Values from experiment

In the laboratory, Mn0.91Co0.094Fe1.97O4 (K1, 290 K) shows a magnetic anisotropy constant of 0.00373 MJ/m³.
In the laboratory, Y2.9La0.1Fe3.8Ga1.2O12 (film, uniaxial anisotropy of epitaxial film, nominal composition) shows a magnetic anisotropy constant of 0.00055 MJ/m³.
In the laboratory, Bi0.8Ca2.2Fe3.9V1.1O12 (garnet, 293 K) shows a magnetic anisotropy constant of -0.000344 MJ/m³.
In the laboratory, Fe (Im-3m, bcc, approximate magnitude of K1, easy axis [100]) shows a magnetic anisotropy constant of 0.048 MJ/m³.
In the laboratory, Ni50.0Mn28.9Ga21.1 (martensite, NM after mechanical testing) shows a magnetic anisotropy constant of -0.248 MJ/m³.
In the laboratory, BaFe18O27 (hexagonal, K1, 298 K) shows a magnetic anisotropy constant of 0.341 MJ/m³.
In the laboratory, Fe (298 K) shows a magnetic anisotropy constant of 0.049 MJ/m³.
According to lab measurements, BaFe12O19 (magnetoplumbite, 300 K) has a magnetic anisotropy constant of 0.33 MJ/m³.
In the laboratory, Ni49.8Mn29.6Ga20.6 (NM martensite) shows a magnetic anisotropy constant of -0.222 MJ/m³.
According to lab measurements, PtCo (P4/mmm, film, CuAu(I) type, net perpendicular Ku, epitaxial (001) film, annealed multilayer, along c) has a magnetic anisotropy constant of 1.9 MJ/m³.
In the laboratory, Co0.82Cr0.18 (film, perpendicular anisotropy constant, 4000 A film) shows a magnetic anisotropy constant of 0.12 MJ/m³.
In the laboratory, Mg0.50Fe2.50O4 (K1, 293 K) shows a magnetic anisotropy constant of -0.00575 MJ/m³.
According to lab measurements, Sm0.10Y1.92Ca0.98Ge0.98Fe4.02O12 (film, garnet, uniaxial anisotropy of bubble film) has a magnetic anisotropy constant of 0.0005 MJ/m³.
In the laboratory, Fe0.10Co0.30Ni0.60 (Fm-3m, fcc, K1; alloy percentages not stated as at.% or wt.%, 295 K) shows a magnetic anisotropy constant of -0.0038 MJ/m³.
According to lab measurements, Fe (Im-3m, bcc, K1, 298 K) has a magnetic anisotropy constant of 0.0481 MJ/m³.
In the laboratory, NiMn0.02Fe1.9O4 (polycrystal) shows a magnetic anisotropy constant of -0.005 MJ/m³.
In the laboratory, Fe0.903Si0.097 (K1; 5.1 wt% Si, 300 K) shows a magnetic anisotropy constant of 0.0285 MJ/m³.
According to lab measurements, Y3Fe4.98Si0.02O12 (Ia-3d, garnet, 293 K) has a magnetic anisotropy constant of -0.000446 MJ/m³.
According to lab measurements, MnZn (β1, CsCl type, preliminary value, 83 K) has a magnetic anisotropy constant of 0.005 MJ/m³.
According to lab measurements, Sm2Fe17N2.94 (R-3m, Th2Zn17 type) has a magnetic anisotropy constant of 8.4 MJ/m³.
In the laboratory, Mn2Ga (I4/mmm, D0_22, 298 K) shows a magnetic anisotropy constant of 2.35 MJ/m³.
According to lab measurements, CoPt (K1) has a magnetic anisotropy constant of 4.9 MJ/m³.
According to lab measurements, Ni49.2Mn23.7Ga18.0Fe4.3Cu4.7 (polycrystal, martensite, effective anisotropy of textured polycrystal, below single-crystal value, 10 K) has a magnetic anisotropy constant of 0.16 MJ/m³.
According to lab measurements, Y3Fe5O12 (Ia-3d, garnet, 300 K) has a magnetic anisotropy constant of -0.0005 MJ/m³.
According to lab measurements, Li0.5Fe2.5O4 (spinel, 293 K) has a magnetic anisotropy constant of -0.0083 MJ/m³.
According to lab measurements, La2Fe14B has a magnetic anisotropy constant of 1.1 MJ/m³.
According to lab measurements, Co3Pt (hcp, uniaxial Ku, rounded to one digit) has a magnetic anisotropy constant of 2 MJ/m³.
According to lab measurements, Ni (cubic K1, 298 K) has a magnetic anisotropy constant of -0.005 MJ/m³.
In the laboratory, Ni (K1, 298 K) shows a magnetic anisotropy constant of -0.0047 MJ/m³.
In the laboratory, Ni0.386Fe0.614 (cooled at 1.2 C/h, more nearly ordered, 298 K) shows a magnetic anisotropy constant of 0.0005 MJ/m³.
According to lab measurements, YCo5 (P6/mmm, CaCu5 type, total magnetocrystalline anisotropy energy, uniaxial, from 17 T saturation field, 4.2 K) has a magnetic anisotropy constant of 7.3 MJ/m³.
According to lab measurements, Fe (cubic) has a magnetic anisotropy constant of 0.05 MJ/m³.